Q: What Pockels coefficient has been measured for CdS (at 1150 nm, hexagonal, r13, unclamped)?
A: 3.1 pm/V.

Task: give the experimental result for LiNbO3 (at 632.8 nm, r22, unclamped, congruent, 298 K).
Answer: Pockels coefficient 6.4 pm/V

Q: What Pockels coefficient has been measured for CuCl (nantokite, r41, unclamped)?
A: -5 pm/V.

Task: give the experimental result for CdS (at 10600 nm, r51, unclamped).
Answer: Pockels coefficient 1.7 pm/V

Q: What Pockels coefficient has been measured for Ba0.8Na0.4Nb2O6 (at 633 nm, orthorhombic (mm2), r42, clamped)?
A: 79 pm/V.

Task: give the experimental result for InP (F-43m, at 1500 nm, zincblende, r41, clamped (constant strain)).
Answer: Pockels coefficient -1.7 pm/V

Q: What Pockels coefficient has been measured for GaAs (at 3390 nm, r41, clamped)?
A: -1.5 pm/V.

Q: What Pockels coefficient has been measured for NH4H2PO4 (at 500 nm, r63, unclamped, 298 K)?
A: 8.4 pm/V.